{"formula": "NaClO3 (from single-crystal elastic constants, 298 K)", "source": "experimental", "bulk modulus [GPa]": 26}
{"formula": "Fe0.9015Ni0.0985 (ε (hcp), high-pressure phase, extrapolated to zero pressure, derivative assumed 4)", "source": "experimental", "bulk modulus [GPa]": 215}
{"formula": "KAlSi3O8 (hollandite, 298 K)", "source": "experimental", "bulk modulus [GPa]": 201.4}
{"formula": "CaSiO3 (perovskite, from high-pressure compression data, K0' = 4, not quenchable)", "source": "experimental", "bulk modulus [GPa]": 246}